formula	Debye temperature (experimental) [K]
NaI	140
Ru2Ge3 (room-temperature modification, calorimetric, 1.5 to 5 K)	435
Pr (elastic)	144
Li (near absolute zero)	369
Cr (high-temperature value, from about a third of theta to theta, resistivity)	485
Au (Fm-3m, fcc, calorimetric, 0 K)	165
GdCo12B6 (fit over 80-250 K, calorimetric)	480
TlCl (Pm-3m)	126
Bi2Se3 (R-3m, 0 K)	182
Y2O3 (Ia-3, bixbyite)	460
Ar (solid, limit T to 0 K, calorimetric)	92
Ar (solid, effective value at T near half the Debye temperature, calorimetric)	90
MgO (chosen to fit specific heat at 100-300 K, calorimetric, 100 to 300 K)	800
Au (low-temperature limit, calorimetric, 0 K)	162
Hg (solid)	87
Os (low-temperature limit (0 K), calorimetric)	500